Measured properties

According to lab measurements, GdBa2Cu3O7 (orthorhombic YBa2Cu3O7 type, zero resistance, oxygen content 7-y) has a superconducting temperature of 92.2 K.

In the laboratory, Nd1.85Ce0.15CuO4 shows a superconducting temperature of 25 K.

According to lab measurements, TaN has a superconducting temperature of 9.5 K.

According to lab measurements, TaC1.00 (Fm-3m, B1 (NaCl)) has a superconducting temperature of 10.5 K.

According to lab measurements, La1.84Sr0.16CuO4 (optimally doped, zero field) has a superconducting temperature of 38.5 K.

According to lab measurements, La (film, β, maximum reported for thin films) has a superconducting temperature of 6.74 K.

According to lab measurements, Sn4As3 has a superconducting temperature of 1.1 K.

According to lab measurements, URu2Si2 (CeCu2Si2 type) has a superconducting temperature of 1.4 K.